Reported measurements

| formula | Schottky barrier for holes [eV], experimental |
|---|---|
| GaP ((110) face, with Cs) | 1.3 |
| Si ((100) face, p-type Si; silicide is Si-deficient YbSi2-x, polycrystalline, formed by solid-state reaction, with YbSi2, 298 K) | 0.85 |
| InP (vacuum-cleaved surface, with Au, 298 K) | 0.76 |
| GaP ((100) face, p-type, chemically etched surface, with Al, 300 K) | 1.2 |